Reported measurements

[lab-measured] Fe (Im-3m, δ, bcc (A2), 1667 K): density = 7.356 g/cm³
[lab-measured] TiOF2 (293 K): density = 2.92 g/cm³
[lab-measured] K2Mn(CrO4)2(H2O)2 (triclinic): density = 2.77 g/cm³
[lab-measured] Ta5Si3 (I4/mcm, β, Si3W5 type): density = 13.3 g/cm³
[lab-measured] Cs2MnSn3Se8 (X-ray density): density = 4.704 g/cm³
[lab-measured] Al2SiO4F1.5(OH)0.5 (topaz, natural, 15.48% F, 2.45% water): density = 3.532 g/cm³
[lab-measured] MgCO3 (magnesite, 288 to 293 K): density = 3 g/cm³
[lab-measured] Mo3Si (Pm-3n, A15): density = 8.97 g/cm³
[lab-measured] Ti0.9V0.1C0.35 (fcc): density = 4.424 g/cm³
[lab-measured] KO2 (α, tetragonal): density = 2.158 g/cm³
[lab-measured] B13.8C1.5 (R-3m): density = 2.456 g/cm³
[lab-measured] InP (F-43m, zincblende, 1073 K): density = 4.655 g/cm³
[lab-measured] NH4Ce(SO4)2(H2O)4 (monoclinic, 303 K): density = 2.525 g/cm³
[lab-measured] CuYbPbSe3 (orthorhombic, calculated from X-ray cell): density = 8.034 g/cm³
[lab-measured] (HfO2)0.9(Y2O3)0.1: density = 9.65 g/cm³
[lab-measured] Np (Pnma, α, orthorhombic, 293 K): density = 20.45 g/cm³
[lab-measured] NbSi2 (P6222, CrSi2 type): density = 5.72 g/cm³
[lab-measured] (NH4)8Co2(B4P8O30(OH)4) (triclinic, calculated from X-ray cell): density = 2.152 g/cm³
[lab-measured] PuGe2 (theoretical): density = 10.6 g/cm³
[lab-measured] Al2O3 (ceramic, α (corundum), 99.5% pure alumina): density = 3.97 g/cm³
[lab-measured] Ag (fcc): density = 10.51 g/cm³
[lab-measured] Ca4MgAl4(PO4)6(OH)4(H2O)12 (montgomeryite): density = 2.52 g/cm³
[lab-measured] Cs2CdGe3S8 (orthorhombic, calculated from X-ray cell): density = 3.571 g/cm³
[lab-measured] Cr7C3 (hexagonal, theoretical density): density = 6.92 g/cm³
[lab-measured] La (hexagonal): density = 6.146 g/cm³
[lab-measured] Ba2Fe30O46 (X-type hexaferrite): density = 5.29 g/cm³
[lab-measured] AlN (ceramic, translucent commercial grade): density = 3.25 g/cm³
[lab-measured] MgB2 (P6/mmm, powder, AlB2 type, directly measured): density = 2.62 g/cm³
[lab-measured] ReCl3 (298 K): density = 4.81 g/cm³
[lab-measured] Fe3O4 (Fd-3m, magnetite, observed specific gravity): density = 5.175 g/cm³
[lab-measured] Dy (P63/mmc, hcp, 298 K): density = 8.536 g/cm³
[lab-measured] OsSbTe (P21/c, arsenopyrite type, 298 K): density = 10.96 g/cm³